Values from experiment

[experimental] InAs (298 K): exciton binding energy = 1 meV
[experimental] GaP (F-43m, zincblende): exciton binding energy = 20.5 meV
[experimental] WS2 (monolayer, approximate): exciton binding energy = 320 meV
[experimental] ZnSe (Mott-Wannier exciton): exciton binding energy = 20 meV